Values from experiment

Al (at 2000 nm, polished surface, 599 K) | measured | reflectance 92.8 %
Pb2Mn2Si2O9 (Pbcn, at 400 nm, kentrolite, R2, maximum reflectance direction) | measured | reflectance 18.7 %
Rb (at 454.6 nm) | measured | reflectance 78.9 %
Cu9S5 (digenite, white light (3050 K source), relative to pyrite 54.5%, 298 K) | measured | reflectance 22 %
Ir (at 5240 nm) | measured | reflectance 94.2 %
Bi2S3 (Pnma, bismuthinite, red light, natural mineral, greatest principal value) | measured | reflectance 49.18 %
Bi (R-3m, at 640 nm, R2, higher of two polarisations) | measured | reflectance 69 %
SiC ((0001) face, at 400 nm, in air, basal plate) | measured | reflectance 21.8 %